compound & method & superconducting temperature [K] \\
\hline
LaO0.89F0.11FeAs (1e+21 carriers per cm³) & experiment & 28.2 \\
K0.6Fe2Se2(NH3)0.37 & experiment & 30 \\
(W0.5Ru0.5)80P20 (amorphous, metallic glass) & experiment & 4.57 \\
La3Ni2B2N3 (layered) & experiment & 12 \\